compound	monoclinic angle β (measured) [°]
MgH(AsO4)(H2O)7 (roesslerite)	95.4
Hf(HPO4)2(H2O) (powder, α, P21/n setting)	101.64
AgCrP2O7 (NaFeP2O7 (II) type)	111.8
NaAlSi2O6 (jadeite)	107.2
Cs4Ge4S10 (monoclinic)	106.74
CaAl2SiO6 (diopside type)	106.12
Cs4La(NH2)7(NH3) (P21/c setting)	98.06
Ca2Al2.7Fe0.3Si3O12(OH) (epidote)	115.47
Ho2(WO4)3	109.42
TaS3 (monoclinic)	109.99
Th2Na(PO4)3	101.13
CaMg(SiO3)2 (diopside, 298 K)	105.93
CaAl2Si2O8(H2O)4 (gismondine)	92.5
CaP4O11	92.48
K3Na2LiTeO6	93.8
Ba2.62Pb1.38Sb4S10 (monoclinic)	99.488